Experimental results

- K2SO4 (orthorhombic, 298 K): formation enthalpy (experimental) -342.6 kcal/mol